When LaS (cubic, 298 K) is measured, the standard entropy is 73.2 J/(mol K).
Researchers measured MnO (298 K) and found that its standard entropy is 59.86 J/(mol K).
Researchers measured NiAl2O4 (cubic, 298 K) and found that its standard entropy is 98.3 J/(mol K).
Researchers measured WO3 (298 K) and found that its standard entropy is 75.9 J/(mol K).